Measured properties

| compound | bond length [Å], experimental |
|---|---|
| Mg (P63/mmc, hcp, for Mg-Mg) | 3.209 |
| CuCl2(H2O)2 (two short bonds of distorted octahedron, for Cu-Cl) | 2.29 |
| CeO (Fm-3m, NaCl type (B1), for Ce-O) | 2.54 |
| SiC (zinc blende, for Si-C) | 1.89 |
| Au (for Au-Au) | 2.883 |
| KXeO3F (longest of three Xe-O bonds, for Xe-O) | 1.79 |
| KSeCN (within linear SeCN- ion, for Se-C) | 1.83 |
| C (graphite, within the layer, for C-C) | 1.42 |
| K2NbOF5 (P4/nmm, tetragonal, single longer Nb-F bond, for Nb-F) | 2.06 |
| KNO3 (II, uncorrected for thermal motion, for K-O, 298 K) | 2.828 |
| Cs3H(SeO4)2 (mean, O half hydrogen donor and half acceptor, for Se-O) | 1.698 |
| Lu2SiO5 (C2/c, monoclinic C2/c, mean, 6-coordinated Lu(II) site, for Lu-O) | 2.229 |
| Ca3Ag8 (Ca3Ag8 type, cI44, for Ag-Ag) | 2.8 |
| FeCr2O4 (chromite, mean of six cation-oxygen distances in octahedral site, for Cr-O) | 1.99 |
| TiO2 (I41/amd, anatase, shorter of two Ti-O distances, for Ti-O, 573 K) | 1.9365 |
| FeO (Fm-3m, NaCl type, for Fe-O) | 2.153 |
| K6C60 (Im-3, bcc, for C-K) | 3.2 |
| Zn3(PO4)2 (C2/c, α, mean over the other of two ZnO4 tetrahedra, for Zn-O) | 1.98 |
| Y2O3 (Y on C2 site, 2 of 6 bonds, for Y-O) | 2.249 |
| Sb2S3 (stibnite, shortest of several inequivalent bonds, for Sb-S) | 2.49 |
| YBa2Cu3O6.96 (Pmmm, powder, orthorhombic, Cu1-O1 chain bond, for Cu-O, 120 K) | 1.939 |
| SiO2 (high quartz (β quartz), for Si-O) | 1.62 |
| OsAs2 (Pnnm, marcasite, two of the six metal-anion distances, for Os-As) | 2.45 |
| CsIO3 (perovskite, for Cs-O) | 3.3 |